PbO (P4/nmm, red, B10 type) by measurement -> unit cell a = 3.99 Å, c = 5.02 Å